Experimental results

PBr5 (Pbcm, orthorhombic, 298 K) by measurement -> formation enthalpy -276 kJ/mol
NiFe2O4 (trevorite, 298 K) by measurement -> formation enthalpy -1070.5 kJ/mol
FeTiO3 (R-3, ilmenite, 298.15 K) by measurement -> formation enthalpy -1236.6 kJ/mol
AgCl (298.15 K) by measurement -> formation enthalpy -127.01 kJ/mol